Laboratory data

compound	unit cell (measured)
Fe35Cr13Ni3Ti7 (I-43m, chi, alpha-Mn type, approximate composition)	a = 8.838 Å
Mn3Al2(SiO4)3 (spessartite)	a = 11.61 Å
Sc2GeO5 (B2/b setting, c unique)	a = 10.927 Å, b = 10.656 Å
TlReO4 (I41/a, scheelite)	a = 5.761 Å, c = 13.33 Å
CuBrLaNb2O7 (P4/mmm, average tetragonal cell)	a = 3.9 Å, c = 11.7 Å
Nb4Ni2N (Fd-3m, eta (filled Ti2Ni type))	a = 11.61 Å
K2ZnF4 (I4/mmm, K2NiF4 type)	c = 13.05 Å
NbS2Cl2 (NbS2Cl2 type, monoclinic, C2/m cell)	b = 11.09 Å
PbO2 (α, orthorhombic)	a = 4.938 Å, b = 5.939 Å, c = 5.486 Å
(NH4)Fe3(SO4)2(OH)6 (ammoniojarosite, synthetic)	a = 7.328 Å
K2Cr4O13	a = 8.71 Å, b = 7.55 Å, c = 9.37 Å
CuF2(H2O)2	a = 6.37 Å
Co0.75Zn0.25Al2O4 (Fd-3m, spinel)	a = 8.101 Å
Hf0.8Ca0.2O1.8 (face-centred cubic solid solution)	a = 5.098 Å
TiC (Fm-3m, rock-salt, 298 K)	a = 4.31 Å
Hg2P2Se6 (monoclinic)	a = 6.52 Å
Sn2.3Pb0.7Bi2Se6 (orthorhombic)	a = 21.235 Å, b = 4.198 Å, c = 13.846 Å
NaWO3 (Pm-3m, cubic perovskite)	a = 3.862 Å
GaN (P63mc, wurtzite, 298 K)	a = 3.189 Å, c = 5.186 Å
CaSn (Bc (Strukturbericht))	a = 4.349 Å, b = 4.821 Å, c = 11.52 Å
RbBiGeS4 (monoclinic, 153 K)	a = 6.586 Å, b = 6.856 Å, c = 17.981 Å
(NH4)2MnF5 (298 K)	a = 6.2 Å, b = 7.94 Å, c = 10.72 Å
Ce (P63/mmc, dhcp (ABAC), low-temperature phase, below -23 C on cooling)	a = 3.68 Å, c = 11.92 Å
(N2H5)2Zn(SO4)2 (triclinic)	a = 7.36 Å, b = 5.33 Å, c = 5.82 Å